Values from experiment

By experiment, one obtains for K2Se (Fm-3m, anti-fluorite, for K-Se) a bond length of 3.324 Å.
By experiment, one obtains for K2BaCo(NO2)6 (Fmmm, β, intermediate bond of Jahn-Teller elongated octahedron, for Co-N, 140 K) a bond length of 1.93 Å.
Measurements on Mo6Br12(H2O)2 (terminal Br, for Mo-Br) yield a bond length of 2.59 Å.
By experiment, one obtains for OsSb2 (loellingite, two of the six metal-anion bonds, for Os-Sb, 298 K) a bond length of 2.644 Å.
By experiment, one obtains for BNS2Cl6 (P21/c, second of four in BCl4 anion, for B-Cl) a bond length of 1.835 Å.
By experiment, one obtains for Ag3PO4 (cubic, for P-O) a bond length of 1.539 Å.
By experiment, one obtains for La2SiO5 (X1, monoclinic, shortest, La2 site (seven-coordinated), for La-O) a bond length of 2.324 Å.
Measurements on Ba3CaRu2O9 (6H perovskite, Ru-Ru distance within face-sharing pair, for Ru-Ru) yield a bond length of 2.65 Å.